Reported measurements

Researchers measured Co2B (load 0.5 N, 298 K) and found that its microindentation hardness is 11.3 GPa.

When TiC (film, 4 um diffusion coating layer on WC-Co hard alloy, carbon-deficient) is measured, the microindentation hardness is 34 GPa.